Reported measurements

SiC (high purity, 300 K) was studied experimentally, and its thermal conductivity equals 4.9 W/(cm K).